Experiment gives Pb4(CO3)Cl6(H2O) (at 470 nm, barstowite, polished section, lower of two anisotropic values) a reflectance of 13.5 %.

Experiment gives Ni3S4 (Fd-3m, at 580 nm, natural mineral, polished section) a reflectance of 47.1 %.

Experiment gives Al (film, at 950 nm, evaporated) a reflectance of 90 %.

Experiment gives ZnS (F-43m, at 540 nm, sphalerite) a reflectance of 16 %.

Experiments find that Be (P63/mmc, at 10600 nm, hcp) has a reflectance of 98 %.

Experiments find that Cu (film, at 500 nm, evaporated film) has a reflectance of 60 %.

Experiment gives ZnS (film, at 200.1 nm, 0.12 um thick vacuum-deposited film on glass, about 6 deg incidence, 298 K) a reflectance of 31.4 %.

Experiments find that Pb6Sb14S27 (zinkenite, white light, natural mineral, mean value) has a reflectance of 32.3 %.

Experiment gives Pb3O4 (minium, rounded value) a reflectance of 20 %.

Experiment gives AsS (P21/c, at 700 nm, realgar, polished section) a reflectance of 18.4 %.

Experiment gives Ag2FeSnS4 (I-42m, at 580 nm, hocartite, R2 polarisation; natural, some Zn on Fe site) a reflectance of 25.4 %.

Experiments find that Ag3SbS3 (pyrargyrite, white light (3050 K source), relative to pyrite 54.5%, mean over orientations, 298 K) has a reflectance of 29.6 %.